Reported measurements

| composition | bulk modulus [GPa], measured |
|---|---|
| Ag (Fm-3m, fcc, annealed, 298 K) | 101.8 |
| In2O3 (Ia-3, cubic bixbyite) | 192.7 |
| Mg1.5Fe0.5SiO4 (Imma, wadsleyite, isothermal, 298 K) | 173 |
| RbI (300 K) | 10.6 |
| Mg2SiO4 (Fd-3m, spinel) | 182.8 |
| KCl | 17 |
| PbS (Fm-3m, galena, from single-crystal elastic constants, 298 K) | 62.2 |
| FeSiO3 (ferrosilite, adiabatic, Voigt-Reuss-Hill average, 298 K) | 101 |
| FeS2 (Pa-3, pyrite, linear fit to P-V data, 298 K) | 157 |
| SrCeO3 (powder, orthorhombic perovskite, second-order Birch-Murnaghan fit) | 110.1 |
| Ca3Fe2(SiO4)3 (andradite garnet, adiabatic) | 157 |
| TlNO3 | 23.5 |
| CaCO3 (R-3c, calcite, adiabatic, Hill average of single-crystal stiffnesses, 298 K) | 74.68 |
| SiO2 (stishovite, isothermal) | 300 |
| Cu0.546Ni0.193Zn0.261 (polycrystal, 298 K) | 132 |
| Cl2 (solid) | 14.2 |